Experimental results

GaAs (acceptor, second of two levels, for Ga vacancy) by measurement -> defect level above the valence band 0.18 eV
Si (for Mn) by measurement -> defect level above the valence band 0.13 eV